Values from experiment

Measurements on Nd (powder, from chi*T at this temperature, for Nd, 195 K) yield an effective paramagnetic moment of 3.53 μB. By experiment, one obtains for K8Nb6O3(SO4)12(H2O)21 (per paramagnetic Nb, two of six Nb atoms, for Nb) an effective paramagnetic moment of 1.4 μB. Measurements on VCl2(H2O)4 (for V, 196 K) yield an effective paramagnetic moment of 3.84 μB. Measurements on UBe13 (Fm-3c, polycrystal, NaZn13 type, Curie-Weiss fit below 200 K, for U) yield an effective paramagnetic moment of 3.16 μB. By experiment, one obtains for PrCo12B6 (R-3m, for Co) an effective paramagnetic moment of 1.81 μB. Measurements on Al80Mo9Fe11 (icosahedral quasicrystal, rapidly quenched, from low-temperature Curie-like behaviour, for Fe) yield an effective paramagnetic moment of 0.19 μB. Measurements on EuFe4P12 (for Eu) yield an effective paramagnetic moment of 6.2 μB. By experiment, one obtains for GdCo4B (for Co) an effective paramagnetic moment of 3.5 μB. Measurements on TbAl (for Tb) yield an effective paramagnetic moment of 10.11 μB. Measurements on Ce2S3 (β, for Ce) yield an effective paramagnetic moment of 2.3 μB. By experiment, one obtains for Cr(H2O)6(ClO4)2 (for Cr) an effective paramagnetic moment of 4.97 μB. By experiment, one obtains for MnSO4(H2O)4 (P21/c, monoclinic, for Mn, 292 K) an effective paramagnetic moment of 5.96 μB. By experiment, one obtains for Mn0.0103Cu0.9897 (slow-cooled solid solution, for Mn) an effective paramagnetic moment of 5.16 μB. By experiment, one obtains for Gd2Cl2C2 (for Gd) an effective paramagnetic moment of 7.9 μB. Measurements on CrAlGe (Fddd, polycrystal, TiSi2 type, for Cr) yield an effective paramagnetic moment of 1.89 μB. Measurements on Gd2Cl3 (for Gd) yield an effective paramagnetic moment of 7.89 μB. Measurements on K4Mo(CN)7(H2O)2 (for Mo, 298 K) yield an effective paramagnetic moment of 1.75 μB. By experiment, one obtains for Gd6Br7C2 (for Gd) an effective paramagnetic moment of 7.9 μB. By experiment, one obtains for Ho0.8Y0.2Rh2Si2 (polycrystal, for Ho) an effective paramagnetic moment of 10.6 μB. By experiment, one obtains for Co(NH4)2(SO4)2(H2O)6 (from Curie constant, for Co) an effective paramagnetic moment of 5.02 μB. By experiment, one obtains for Ag5V3F14 (powder, for V) an effective paramagnetic moment of 2.66 μB. Measurements on FeSO4 (β, for Fe) yield an effective paramagnetic moment of 5.44 μB. Measurements on GdAuGa (Pnma, TiNiSi type, for Gd) yield an effective paramagnetic moment of 8.06 μB. Measurements on CrPCl8 (for Cr, 298 K) yield an effective paramagnetic moment of 3.6 μB. Measurements on CuRh2O4 (tetragonally distorted spinel, for Cu, 40 to 800 K) yield an effective paramagnetic moment of 1.87 μB. By experiment, one obtains for YbAu3 (Pmmn, polycrystal, TiCu3 type, Curie-Weiss fit 200-300 K, for Yb, 200 to 300 K) an effective paramagnetic moment of 3.95 μB. By experiment, one obtains for TiF3 (from Curie constant, for Ti) an effective paramagnetic moment of 1.75 μB. By experiment, one obtains for TiOCl (FeOCl type, effective moment at the stated temperature, for Ti, 295 K) an effective paramagnetic moment of 1.01 μB. By experiment, one obtains for PrOs4Sb12 (Im-3, filled skutterudite, for Pr) an effective paramagnetic moment of 2.97 μB. By experiment, one obtains for Cs2MoOCl5 (from Curie-Weiss susceptibility, for Mo) an effective paramagnetic moment of 1.65 μB. By experiment, one obtains for NdOs4As12 (Im-3, filled skutterudite, for Nd) an effective paramagnetic moment of 3.66 μB. Measurements on NiS (P63/mmc, powder, β, NiAs type, Curie-Weiss fit 300-750 K, for Ni) yield an effective paramagnetic moment of 2.66 μB.